## AlP (F-43m, zincblende, derived from optical data)
Measured results
static permittivity: 9.8

## Bi0.7Na0.3Ti0.6Ni0.2Zr0.2O3 (film, perovskite, rhombohedral, at 100 kHz, sol-gel film, 298 K)
Measured results
static permittivity: 388

## MgNb2O6 (at 5-500 kHz, along b, 298 K)
Measured results
static permittivity: 20.9

## LiGaO2 (orthorhombic, point group mm2, unclamped (constant stress), along c)
Measured results
static permittivity: 8.78

## CaMg(CO3)2 (dolomite, long-wave electrical value, along c)
Measured results
static permittivity: 6.8

## Ba2Sm4Ti9O26 (ceramic, microwave frequency)
Measured results
static permittivity: 77.5

## Si3N4 (291 K)
Measured results
static permittivity: 9.4

## HgSe (at 10 kHz-1 MHz, 298 K)
Measured results
static permittivity: 25.6

## ZnS (polycrystal, static (DC), 298 K)
Measured results
static permittivity: 8.7

## Al2O3 (sapphire, 1 MHz to 8.5 GHz, in the basal plane, 298 K)
Measured results
static permittivity: 9.39

## Ge (amorphous)
Measured results
static permittivity: 18.5

## C (Fd-3m, diamond, undoped)
Measured results
static permittivity: 5.5

## AlN (film)
Measured results
static permittivity: 10.5

## Al2O3 (ceramic, alumina substrate ceramic)
Measured results
static permittivity: 9.4

## BaNd2Ti4O12 (approximate value)
Measured results
static permittivity: 85

## RbMnF3 (approximate, 100 Hz to 10 MHz, 298 K)
Measured results
static permittivity: 8

## LiGaO2 (unclamped, along a, 298 K)
Measured results
static permittivity: 7

## Ba4(Nd0.85Bi0.15)9.333Ti18O54 (ceramic, microwave frequency)
Measured results
static permittivity: 88.9

## KI (at 2 MHz)
Measured results
static permittivity: 4.9

## (Pb0.94Sr0.06)(Ti0.47Zr0.53)O3 (ceramic, poled, along poling axis, constant strain)
Measured results
static permittivity: 635

## SiO2 (amorphous, silica glass, 298 K)
Measured results
static permittivity: 3.8

## Ba4.5Gd9Ti18O54 (ceramic, microwave frequency)
Measured results
static permittivity: 76.1

## KH2PO4 (in the basal plane, 298 K)
Measured results
static permittivity: 45

## BeAl2O4 (along b, 298 K)
Measured results
static permittivity: 9.1

## Nd0.52Ca0.48Co0.26Ti0.74O3 (ceramic, at microwave frequency)
Measured results
static permittivity: 43

## Sc0.43Al0.57N (literature value)
Measured results
static permittivity: 17

## Ba4Nd9.333Ti18O54 (ceramic, microwave frequency, hydrothermal powder)
Measured results
static permittivity: 88

## CuSO4 (powder, at 63 MHz, powder value converted to compact solid, 291 K)
Measured results
static permittivity: 10.31

## TiO2 (P42/mnm, rutile, pigment)
Measured results
static permittivity: 114

## Sr3CaTa2O9 (ceramic, at microwave frequency)
Measured results
static permittivity: 22

## InAs (at THz frequencies)
Measured results
static permittivity: 14.6

## Al2O3 (ceramic, >99% pure, unirradiated)
Measured results
static permittivity: 10